Laboratory data

Measurements on Fe81.9B12.6Si3.4C1.9Mn0.2 (amorphous, as-quenched metallic glass) yield a Vickers hardness of 980 kgf/mm².
By experiment, one obtains for Cu (polycrystal, annealed, 100 g load) a Vickers hardness of 65 kgf/mm².
Measurements on Si3N4 (approximate value) yield a Vickers hardness of 2200 kgf/mm².
Measurements on Cr7C3 (film, CVD wear-resistant coating) yield a Vickers hardness of 2250 kgf/mm².
Measurements on NbTaTiVW (Im-3m, bcc) yield a Vickers hardness of 447 kgf/mm².
Measurements on Pd0.772Cu0.228 yield a Vickers hardness of 100 kgf/mm².
By experiment, one obtains for NH4Al(SO4)2(H2O)12 (literature value) a Vickers hardness of 56 kgf/mm².
Measurements on Ca0.75Fe4Sb12 (Im-3, polycrystal, filled skutterudite, 99% dense, hand milled and hot pressed, 298 K) yield a Vickers hardness of 411 kgf/mm².
By experiment, one obtains for TiB2 (293 K) a Vickers hardness of 3250 kgf/mm².
Measurements on WSi2 (I4/mmm, C11b, MoSi2 type) yield a Vickers hardness of 1090 kgf/mm².
By experiment, one obtains for Pt0.946Ga0.054 (2 wt% solute, solution-treated and water-quenched) a Vickers hardness of 141 kgf/mm².
Measurements on Re (soft state, approximate) yield a Vickers hardness of 250 kgf/mm².
By experiment, one obtains for Y a Vickers hardness of 38 kgf/mm².
Measurements on LiInSe2 (Pna21, orthorhombic) yield a Vickers hardness of 342 kgf/mm².
By experiment, one obtains for MoSi2 (tetragonal, HV 0.1) a Vickers hardness of 1290 kgf/mm².
By experiment, one obtains for MnS (Fm-3m, alabandite, approximate value) a Vickers hardness of 170 kgf/mm².
By experiment, one obtains for Mo0.98Re0.02 (77 K) a Vickers hardness of 375 kgf/mm².
Measurements on C60 (fullerite (C60 molecular crystal), approximate value) yield a Vickers hardness of 20 kgf/mm².
By experiment, one obtains for Hf (P63/mmc, hcp) a Vickers hardness of 190 kgf/mm².
By experiment, one obtains for Mo60Fe20B20 (amorphous, metallic glass) a Vickers hardness of 1750 kgf/mm².
By experiment, one obtains for AlN a Vickers hardness of 1205 kgf/mm².
Measurements on Na(ClO3)0.1(BrO3)0.9 (75 g load) yield a Vickers hardness of 218 kgf/mm².
Measurements on Al2O3 (R-3c, corundum) yield a Vickers hardness of 2108 kgf/mm².
Measurements on Al2O3 (R-3c, corundum) yield a Vickers hardness of 1900 kgf/mm².